Reported measurements

When S (amorphous, glassy, 273 K) is measured, the shear modulus is 2.1 GPa. When Ho (P63/mmc, hcp, 300 K) is measured, the shear modulus is 26.4 GPa. Researchers measured Mg1.8Fe0.2SiO4 (olivine, isotropic average, 600 K) and found that its shear modulus is 73.9 GPa. When ZnS (polycrystal, cubic, isotropic average from single-crystal data, 293 K) is measured, the shear modulus is 33 GPa.